{"formula": "ZnGeN2 (orthorhombic, average over the bonds, for Zn-N)", "source": "experimental", "bond length [Å]": 2}
{"formula": "Mn0.47Mo1.06V0.94O6 (C2, brannerite type, shortest of three Mn-O distances, for Mn-O)", "source": "experimental", "bond length [Å]": 2.1}
{"formula": "SrTiO3 (perovskite, for Ti-O)", "source": "experimental", "bond length [Å]": 2}
{"formula": "NaAlSi2O6 (C2/c, jadeite, C-centered clinopyroxene, mean of 6, M1 site, for Al-O)", "source": "experimental", "bond length [Å]": 1.9}
{"formula": "MgS (Fm-3m, rock-salt, for Mg-S)", "source": "experimental", "bond length [Å]": 2.6}
{"formula": "Ca2VO4Cl (Pbcm, spodiosite, V-O(1), for V-O)", "source": "experimental", "bond length [Å]": 1.7}
{"formula": "Sc5Cl8 (for Sc-Sc)", "source": "experimental", "bond length [Å]": 3}
{"formula": "Ca3Ag8 (Ca3Ag8 type, cI44, for Ca-Ag)", "source": "experimental", "bond length [Å]": 3.2}
{"formula": "CaMgSi2O6 (diopside (clinopyroxene), mean of 8 bonds, M2 site, for Ca-O)", "source": "experimental", "bond length [Å]": 2.5}
{"formula": "LiV2O5 (Cmcm, powder, δ, shortest distance, for Li-O)", "source": "experimental", "bond length [Å]": 2}
{"formula": "PrBa2Cu3O7 (average Pr-O length, approximate, for Pr-O)", "source": "experimental", "bond length [Å]": 2.5}
{"formula": "V2C (metal-metal distance, hexagonal close-packed metal lattice, for V-V)", "source": "experimental", "bond length [Å]": 2.8}